NaCu₅S₃ has a forbidden gap of 0.49 eV.

K₂Au₄CdS₄ (Eg = 2.79 eV) is a semiconductor.

The forbidden gap is 2.58 eV in Er₂S₃, against 1.1 eV in AgTlS₂.

The accepted value for the forbidden gap of Li₂Ga₂GeS₆ is about 3.51 eV.

Take the forbidden gap of TlSbS₂ to be around 1.56 eV.